| formula | Young's modulus [GPa], experimental |
|---|---|
| AlN (ceramic, hot-pressed, 298 K) | 339 |
| Be (fiber) | 303 |
| SiC (ceramic, α, sintered, near full density) | 407 |
| Bi (in tension) | 32 |
| Ni (polycrystal, soft nickel, 298 K) | 199 |
| Al2O3 (ceramic, 99.5% alumina, >99% dense, microwave-annealed 1400 C, 40 mm tile) | 370.7 |
| Si (amorphous, film, hydrogenated (a-Si:H), PECVD) | 140 |
| SiC (discontinuous crystalline fibre, 0.2 um diameter) | 500 |
| Be (polycrystal, structural-grade sheet) | 293 |
| Fe (polycrystal, ingot iron, 99.9% plus) | 208 |
| Cr3C2 (orthorhombic) | 380 |
| Co0.5228Al0.4750 (Pm-3m, polycrystal, B2, 783 K) | 262 |
| Os (approximate value, 973 K) | 500 |
| Mo2C | 534 |
| ZrB2 (film, hexagonal, sputtered nanocrystalline coating, 8 nm crystallites) | 399.4 |
| MgO (from single-crystal elastic compliances, along [100]) | 261 |
| TiB2 (P6/mmm, C32) | 574 |
| Cd (along c) | 28.24 |
| SiO2 (amorphous, drawn fibre) | 72.4 |
| SiO2 (amorphous, vitreous) | 72 |
| Al2O3 (ceramic, sintered) | 386 |
| Sb (trigonal) | 55 |
| Ti (P63/mmc, α, hcp) | 106.4 |
| W0.601Ti0.067N0.298 (film, fcc W2N type, residual compressive stress 1.91 GPa) | 410 |
| Ti (commercially pure, JIS grade 2) | 102 |
| SiO2 (α-quartz, along normal to (101), 298 K) | 76.36 |
| Al0.63Cr0.37N (film, fcc, highly 100-oriented coating on MgO (100)) | 469 |
| Ag (polycrystal, annealed 1 h at 700 C after 5% stretching) | 77.96 |
| Mg | 45.15 |
| Cd (film, electrodeposited) | 55 |
| Al2O3 (>99.8% purity) | 370 |
| Al (nominal value for aluminium and its alloys) | 71.5 |